RhV₃ has an energy gap of 0 eV. It is a metal. How wide is the energy gap in BiZn₂VO₆? It's about 2.4 eV.